{"formula": "(NH4)2SO4 (rhombic, 298 K)", "source": "measured", "standard entropy [J/(mol K)]": 220}
{"formula": "MoBr2 (298 K)", "source": "measured", "standard entropy [J/(mol K)]": 142}
{"formula": "Be3N2 (cubic)", "source": "measured", "standard entropy [J/(mol K)]": 34.14}
{"formula": "Bi2S3 (298 K)", "source": "measured", "standard entropy [J/(mol K)]": 200}
{"formula": "MgO (298.15 K)", "source": "measured", "standard entropy [J/(mol K)]": 26.85}
{"formula": "Ag2GeS3 (298 K)", "source": "measured", "standard entropy [J/(mol K)]": 239.1}
{"formula": "TiS (hexagonal, 298 K)", "source": "measured", "standard entropy [J/(mol K)]": 56}
{"formula": "V (298 K)", "source": "measured", "standard entropy [J/(mol K)]": 29}
{"formula": "MnO2 (298 K)", "source": "measured", "standard entropy [J/(mol K)]": 53.1}
{"formula": "TiB (298 K)", "source": "measured", "standard entropy [J/(mol K)]": 24.24}
{"formula": "KI (298 K)", "source": "measured", "standard entropy [J/(mol K)]": 106.1}
{"formula": "LiI (298 K)", "source": "measured", "standard entropy [J/(mol K)]": 85.65}
{"formula": "Ca2MgSi2O7 (P-421m, akermanite, 298.15 K)", "source": "measured", "standard entropy [J/(mol K)]": 209.2}
{"formula": "HgO (montroydite, 298.15 K)", "source": "measured", "standard entropy [J/(mol K)]": 70.25}
{"formula": "NiCl2(H2O)2 (298 K)", "source": "measured", "standard entropy [J/(mol K)]": 176}
{"formula": "Nd (298 K)", "source": "measured", "standard entropy [J/(mol K)]": 73.3}
{"formula": "SiO2 (amorphous, glass, 298 K)", "source": "measured", "standard entropy [J/(mol K)]": 47.4}
{"formula": "BaH2 (298 K)", "source": "measured", "standard entropy [J/(mol K)]": 63}
{"formula": "PuF3 (242Pu isotope, includes R ln 2 magnetic entropy, 298.15 K)", "source": "measured", "standard entropy [J/(mol K)]": 126.11}
{"formula": "BeCl2 (α, 298 K)", "source": "measured", "standard entropy [J/(mol K)]": 82.68}
{"formula": "Na2SO4 (298 K)", "source": "measured", "standard entropy [J/(mol K)]": 149.4}
{"formula": "MnTiO3 (trigonal, 298 K)", "source": "measured", "standard entropy [J/(mol K)]": 105}
{"formula": "Ag2S (α, 298 K)", "source": "measured", "standard entropy [J/(mol K)]": 145.6}
{"formula": "U (III, 298 K)", "source": "measured", "standard entropy [J/(mol K)]": 50.3}
{"formula": "CaTiO3 (monoclinic)", "source": "measured", "standard entropy [J/(mol K)]": 94}
{"formula": "BaF2 (298 K)", "source": "measured", "standard entropy [J/(mol K)]": 92.6}
{"formula": "NaAlO2 (298 K)", "source": "measured", "standard entropy [J/(mol K)]": 71}
{"formula": "Th (Fm-3m, fcc, 298 K)", "source": "measured", "standard entropy [J/(mol K)]": 53.39}
{"formula": "As (298 K)", "source": "measured", "standard entropy [J/(mol K)]": 35.15}
{"formula": "Cu2Te (298.15 K)", "source": "measured", "standard entropy [J/(mol K)]": 134.7}
{"formula": "Cu (cubic)", "source": "measured", "standard entropy [J/(mol K)]": 33}
{"formula": "Ta2C (298 K)", "source": "measured", "standard entropy [J/(mol K)]": 83.3}